Reported measurements

Ag2S (α, high-temperature phase, above 179 C, for Ag) was studied experimentally, and its activation energy of ionic conduction equals 0.05 eV.

As measured, Li3N (for Li, in the basal plane, 300 to 500 K) is found to have an activation energy of ionic conduction of 0.29 eV.

(ZrO2)0.92(Y2O3)0.08 (ceramic, grain bulk, high purity, for O) was studied experimentally, and its activation energy of ionic conduction equals 1.05 eV.

Na3Sc2P3O12 (R-3c, NASICON, rhombohedral, for Na, 498 K) was studied experimentally, and its activation energy of ionic conduction equals 0.2 eV.

Ce0.8Sm0.2O1.9 (ceramic, total conductivity in air, oxygen content nominal, for O, 873 to 1173 K) was studied experimentally, and its activation energy of ionic conduction equals 1.1 eV.

As measured, Li7P3S11 (for Li) is found to have an activation energy of ionic conduction of 0.18 eV.

As measured, H3OUO2PO4(H2O)3 (possibly surface conduction, for H) is found to have an activation energy of ionic conduction of 0.19 eV.

LaSrGa3O7 (for O) was studied experimentally, and its activation energy of ionic conduction equals 1.09 eV.